Laboratory data

When NaSnF3 (3d5/2, for Sn) is measured, the core-level binding energy is 487.2 eV. When Ge (Ge 2p3/2, zero-valent bulk Ge, for Ge) is measured, the core-level binding energy is 1218.5 eV. When Al2O3 (Al 2s, catalyst support, used as internal standard, for Al) is measured, the core-level binding energy is 119.5 eV. Researchers measured TiN (Fm-3m, film, fcc, NaCl type, Ti 2p1/2, for Ti) and found that its core-level binding energy is 461 eV. When CuFeS2 (chalcopyrite, S 2p, unleached mineral surface, C 1s at 284.6 eV, for S) is measured, the core-level binding energy is 162.25 eV. Researchers measured Pa (4p1/2, for Pa) and found that its core-level binding energy is 1224 eV. Researchers measured K2ZrF6 (F 1s, for F) and found that its core-level binding energy is 684.8 eV. Researchers measured Zr (3d5/2, for Zr) and found that its core-level binding energy is 179.6 eV.